Laboratory data

Experiments find that Yb (α, cubic) has a standard entropy of 60 J/(mol K).
Experiments find that Ir (298.15 K) has a standard entropy of 35.505 J/(mol K).